Experimental results

Task: give the experimental result for CdS (P63mc, wurtzite, along c).
Answer: hole mass 5 m_e

Task: give the experimental result for AlSb (F-43m, zincblende, p-type, light holes, 300 K).
Answer: hole mass 0.11 m_e

Task: give the experimental result for InAs (F-43m, zincblende, heavy holes, 4.2 K).
Answer: hole mass 0.43 m_e

Task: give the experimental result for PbSe (density-of-states, all valleys, band edge, p-type, 120 K).
Answer: hole mass 0.11 m_e

Task: give the experimental result for Ge (spherical band approximation, heavy holes).
Answer: hole mass 0.3 m_e

Q: What hole mass has been measured for PbS (low temperature, transverse)?
A: 0.075 m_e.

Task: give the experimental result for HgTe (from low-temperature measurements).
Answer: hole mass 0.42 m_e

Task: give the experimental result for SiC (lightly doped, 300 K).
Answer: hole mass 1.2 m_e